Experimental results

- CuFeS2 (chalcopyrite): density (lab-measured) 4.1 g/cm³